Experimental results

Experiment gives Si (density-of-states, all valleys) an electron mass of 1.08 m_e.
Experiment gives Ge (transverse, 4.2 K) an electron mass of 0.077 m_e.
Experiment gives Ga2O3 (β, low and moderate electron concentration) an electron mass of 0.28 m_e.
Experiments find that GaSb (zincblende, 300 K) has an electron mass of 0.041 m_e.
Experiments find that ZnSnSb2 (300 K) has an electron mass of 0.025 m_e.
Experiment gives PbS (band edge, transverse, 4 K) an electron mass of 0.08 m_e.
Experiments find that HgTe (7e+15 carriers per cm³, 20 K) has an electron mass of 0.03 m_e.
Experiment gives Ge (Fd-3m, diamond, transverse, 298 K) an electron mass of 0.084 m_e.
Experiments find that Bi2Te3 (300 K) has an electron mass of 0.4 m_e.
Experiments find that GaN (hexagonal (C6v)) has an electron mass of 0.22 m_e.
Experiments find that SnO2 (P42/mnm, 7e+15 carriers per cm³, rutile, along c) has an electron mass of 0.234 m_e.
Experiments find that PbSe (from low-temperature measurements, longitudinal) has an electron mass of 0.07 m_e.
Experiment gives CdTe (F-43m, zincblende, 298 K) an electron mass of 0.096 m_e.
Experiments find that RbCl (polaron mass, low magnetic field, approximate) has an electron mass of 1 m_e.
Experiments find that CdIn2S4 has an electron mass of 0.17 m_e.
Experiment gives GaN (4 K) an electron mass of 0.19 m_e.
Experiments find that ZnO (value quoted for highly Al-doped ZnO) has an electron mass of 0.265 m_e.
Experiment gives PbSe (rock salt, density-of-states) an electron mass of 0.06 m_e.
Experiments find that Ga0.5In0.5Sb (polycrystal, 5e+17 carriers per cm³, n-type, 300 K) has an electron mass of 0.035 m_e.
Experiment gives PbTe (density-of-states, all valleys, band bottom, n-type, Kane model analysis, 120 K) an electron mass of 0.12 m_e.
Experiment gives CdTe an electron mass of 0.096 m_e.
Experiments find that Ge (density-of-states, 300 K) has an electron mass of 0.56 m_e.
Experiment gives SiC (hexagonal polytype, listed as wurtzite) an electron mass of 0.6 m_e.
Experiments find that Bi0.83Sb0.17 (6.4e+14 carriers per cm³, cyclotron mass at Fermi level, L-point ellipsoid axis, along C1) has an electron mass of 0.004 m_e.